Laboratory data

Cs2WCl7 by measurement -> melting point 748 °C
Fe3Si7 (on heating) by measurement -> melting point 1220.1 °C
Cd by measurement -> melting point 321.11 °C
PbTiO3 (approximate) by measurement -> melting point 1290 °C
Mo (Im-3m, bcc) by measurement -> melting point 2600 °C
Tl1.8Ba2CuO6 (I4/mmm, tetragonal Tl-2201, in flowing oxygen; oxygen content 6+delta) by measurement -> melting point 915 °C
Cu(NO3)2(H2O)3 (congruent, hydrate in water system) by measurement -> melting point 114.5 °C
AgSbS2 by measurement -> melting point 514 °C
FeAl (solidus) by measurement -> melting point 1250 °C
AgAlBr4 by measurement -> melting point 215 °C
K2BeF4 (α) by measurement -> melting point 795 °C
Re by measurement -> melting point 3176.6 °C
K2TiO3 by measurement -> melting point 810 °C
VF3 (rhombohedral) by measurement -> melting point 1406 °C
CeO2 (Fm-3m, fluorite) by measurement -> melting point 2725 °C
Ca3Al2O6 (cubic, incongruent) by measurement -> melting point 1535 °C
P4S3 (orthorhombic) by measurement -> melting point 167 °C
TaCl5 (monoclinic) by measurement -> melting point 216 °C
Ru (hcp) by measurement -> melting point 2350 °C
Na2Ti2O5 by measurement -> melting point 985 °C
B (β, rhombohedral) by measurement -> melting point 2092 °C
CeZn (congruent) by measurement -> melting point 825 °C
Cs3Ho(SO4)3 (incongruent) by measurement -> melting point 977 °C
Cu (cast pure copper) by measurement -> melting point 1082 °C
TlBiS2 (R-3m, rhombohedral) by measurement -> melting point 740 °C
K2BeF4 (α) by measurement -> melting point 800 °C
K2SO4 by measurement -> melting point 1072 °C
Mg3Nb2O8 (approximate) by measurement -> melting point 1538 °C
Pb2SnBi2S6 (orthorhombic, congruent) by measurement -> melting point 727 °C
ThS (Fm-3m, NaCl type) by measurement -> melting point 2400 °C
KBr (Fm-3m, NaCl type) by measurement -> melting point 730 °C
P2S5 (P4S10) by measurement -> melting point 286 °C